## USn0.4Ni4.6 (microhardness)
Measured results
Vickers hardness: 588 kgf/mm²

## HfN
Measured results
Vickers hardness: 1640 kgf/mm²

## TiC (cubic, 298 K)
Measured results
Vickers hardness: 3200 kgf/mm²

## Mo0.9324Ir0.0676 (411 K)
Measured results
Vickers hardness: 549 kgf/mm²

## VC
Measured results
Vickers hardness: 2090 kgf/mm²

## TiC (100 g load, approximate value, 298 K)
Measured results
Vickers hardness: 3200 kgf/mm²

## Mo0.417W0.583 (300 K)
Measured results
Vickers hardness: 287 kgf/mm²

## TiN (HV0.2, 0.2 kgf load)
Measured results
Vickers hardness: 2450 kgf/mm²